YbBa2Cu3O7 (nominal O7) by measurement -> superconducting temperature 87 K
YbMo6Se8 (hR15) by measurement -> superconducting temperature 6.2 K
Ti0.4Mo0.6 (Im-3m, polycrystal, β, quenched from 1100 °C) by measurement -> superconducting temperature 1.4 K
La1.8Ba0.2Cu0.95Li0.05O4 (onset, oxygen content 4-y) by measurement -> superconducting temperature 15 K
Ti70Nb30 (polycrystal, annealed 1000 C, cold rolled 50%) by measurement -> superconducting temperature 8.7 K
Bi2Sr2Ca2Cu3O10 (high-Tc phase, tetragonal, zero resistance, Pb-doped, nominal cation composition) by measurement -> superconducting temperature 110 K
SrNi2Ge2 (I4/mmm, polycrystal, ThCr2Si2 type, transition midpoint) by measurement -> superconducting temperature 0.87 K
Zr0.25Nb0.75 (bcc) by measurement -> superconducting temperature 10.8 K
Nb2SC (MAX phase) by measurement -> superconducting temperature 5 K
PdH (Fm-3m, NaCl type) by measurement -> superconducting temperature 9 K
GdBaSrCu3O6.93 by measurement -> superconducting temperature 86.2 K
TlBa2Ca2Cu3O9 (Tl-1223, approximate, typical value) by measurement -> superconducting temperature 110 K
Be (film, thin film, enhanced over bulk) by measurement -> superconducting temperature 9.75 K
Cr0.6Ir0.4 (P63/mmc, hcp) by measurement -> superconducting temperature 0.4 K
Pb (bulk metal) by measurement -> superconducting temperature 7.2 K
LaNiBN (synthesized at high pressure) by measurement -> superconducting temperature 4.1 K